Measured properties

formula, source, Young's modulus [GPa]
"W (derived from tabulated single-crystal compliances, along [111])", experimental, 389
"SiO2 (amorphous, film)", experimental, 64
ZnS, experimental, 87
Ag (typical bulk value), experimental, 80
"C (graphite, approximate, in the basal plane)", experimental, 1020
"W (wire, along wire axis)", experimental, 410
Al, experimental, 65
Au (60% cold worked), experimental, 77.2
"Pr (P63/mmc, hexagonal (A3))", experimental, 35.21
SiC (mirror material of density 3.05 g/cm3), experimental, 390
"Ti50Be40Zr10 (amorphous, metallic glass)", experimental, 108
"ZnS (polycrystal, hot-pressed)", experimental, 96.5
"SiC (α, hexagonal)", experimental, 440
Ni (140 K), experimental, 235.1
Al2O3 (1923 K), experimental, 275
Sn (indentation modulus), experimental, 48.92
Be, experimental, 275
"Y3Al5O12 (Ia-3d, garnet)", experimental, 283.6
"Ti3Al (polycrystal, powder metallurgy, single-phase, Ti-15.2Al, 1073 K)", experimental, 73.1
"Sc (P63/mmc, α, close-packed hexagonal, 300 K)", experimental, 74.4
"Cu0.706Zn0.294 (Fm-3m, α (fcc))", experimental, 110.32
Al2O3 (298 K), experimental, 324
Fe, experimental, 192
"Cr0.4298Al0.5702N (film, fcc)", experimental, 269